Experiment gives CdSb (Pbca, orthorhombic) a density of 7 g/cm³.
Experiments find that Ge5Sb2Te8 (Fm-3m, rock-salt type, quenched metastable, disordered cation vacancies) has a density of 6.3 g/cm³.
Experiments find that GaAs (F-43m, zincblende, 300 K) has a density of 5.3 g/cm³.
Experiments find that (ZrO2)0.97(Y2O3)0.03 (ceramic, sintered, 298 K) has a density of 6 g/cm³.
Experiment gives BiONO3 a density of 4.9 g/cm³.
Experiment gives LuFe11Ti (I4/mmm, ThMn12 type, theoretical density from lattice constants) a density of 8.1 g/cm³.
Experiment gives FeSi2 (300 K) a density of 4.9 g/cm³.
Experiment gives MgCl2(H2O)6 (277 K) a density of 1.6 g/cm³.
Experiment gives ZnSO4(H2O)7 (rhombic, 298 K) a density of 2 g/cm³.
Experiments find that Ga2PbGeSe6 (orthorhombic) has a density of 5.5 g/cm³.
Experiment gives CdLu2S4 (Fd-3m, spinel, calculated from lattice parameters) a density of 5.9 g/cm³.
Experiment gives NaAlSiO4 (nepheline, hexagonal, 298 K) a density of 2.6 g/cm³.
Experiment gives PbCo(SeO3)2 (α, orthorhombic, calculated from X-ray cell) a density of 6.2 g/cm³.
Experiment gives Lu1.8Y0.2SiO5 (Ce-activated) a density of 7.1 g/cm³.
Experiment gives ZnS (Raytheon standard grade) a density of 4.1 g/cm³.
Experiment gives S (monoclinic β) a density of 2 g/cm³.
Experiment gives LiAlSi4O10 (petalite, natural crystal) a density of 2.4 g/cm³.
Experiments find that FeTa2O6 (skogbolite, tetragonal, specific gravity of mineral) has a density of 7.8 g/cm³.
Experiments find that VOSO4(H2O)5 (P21/c, minasragrite) has a density of 2 g/cm³.
Experiments find that NaAlSi3O8 (albite, specific gravity of natural mineral) has a density of 2.6 g/cm³.
Experiments find that LiAlSiO4 (eucryptite, specific gravity) has a density of 2.7 g/cm³.
Experiments find that Ca14AlSb11 (tetragonal) has a density of 4.1 g/cm³.
Experiments find that K2Ca(SO4)2(H2O) (P21/m, syngenite, calculated from X-ray cell) has a density of 2.6 g/cm³.
Experiment gives AlOOH (boehmite, given as specific gravity) a density of 3.1 g/cm³.